In the laboratory, InSb (0 K) shows a band gap of 0.2 eV.